{"formula": "Ti7.07S12 (R-3m, 12R)", "source": "measured", "unit cell": "a = 3.42 Å, c = 34.32 Å"}
{"formula": "FeAsS (arsenopyrite, natural crystal, slightly As-rich)", "source": "measured", "unit cell": "a = 5.759 Å"}